{"formula": "Co0.15Ni0.85 (intrinsic diffusion in concentration gradient, for Co, 1263 to 1423 K)", "source": "experimental", "diffusion prefactor D0 [cm²/s]": 0.388}
{"formula": "Mo0.05Ti0.95 (polycrystal, for U, 1173 to 1673 K)", "source": "experimental", "diffusion prefactor D0 [cm²/s]": 0.26}